{"formula": "LiF (Fm-3m, NaCl structure, low-temperature limit, elastic, 0 K)", "source": "experimental", "Debye temperature [K]": 733}
{"formula": "Mg (P63/mmc, hcp, elastic, 0 K)", "source": "experimental", "Debye temperature [K]": 388}